formula & method & transition pressure [kbar] \\
\hline
LiH3(SeO3)2 (ferroelectric, ferroelectric to paraelectric phase, 296 K) & experiment & 20 \\
KCN & experiment & 20 \\
CsNiF3 (9R, to 6H, 973 K) & experiment & 48 \\
H2O (ice VI, to ice VII) & experiment & 22 \\
KAlSi3O8 (orthoclase, to hollandite-type) & experiment & 100 \\
Ge (Fd-3m, diamond, to white Sn structure) & experiment & 90 \\
CsNiF3 (2H, to 9R, 973 K) & experiment & 3 \\
Se (to metallic structure, approximate, 298 K) & experiment & 120 \\